| formula | density [g/cm³], experimental |
|---|---|
| Li2B4O7 (I41cd, diomignite, calculated from X-ray cell) | 2.4 |
| Pt0.779Rh0.221 (Pt-13 wt% Rh alloy) | 20 |
| Al2O3 (corundum, specific gravity) | 4 |
| UPt3 (P63/mmc, hexagonal) | 19 |